| Crystal | E_g (eV) |
|---|---|
| Tl3PS4 | 2.2 |
| BiSI | 1.63 |